Values from experiment

Si3N4 (whisker, along whisker axis, approximate) | experimental | Young's modulus 379 GPa
Si3N4 (ceramic) | experimental | Young's modulus 284 GPa
Au (fcc, along [100]) | experimental | Young's modulus 42 GPa
BeO (ceramic, 99.5% BeO, 300 K) | experimental | Young's modulus 345 GPa
Si (Fd-3m, diamond, along [112]) | experimental | Young's modulus 165 GPa
Ta (cold worked) | experimental | Young's modulus 186 GPa
Zr2Be17 (1144 K) | experimental | Young's modulus 276 GPa
Cu (Fm-3m, polycrystal, fcc, tough-pitch copper, hard temper) | experimental | Young's modulus 117.7 GPa
B2O3 (amorphous, adiabatic, from measured elastic constants) | experimental | Young's modulus 15.37 GPa
Al2O3 (ceramic, 96-99.5% purity) | experimental | Young's modulus 370 GPa
Cd | experimental | Young's modulus 53.94 GPa
Ce (polycrystal, 298 K) | experimental | Young's modulus 30.3 GPa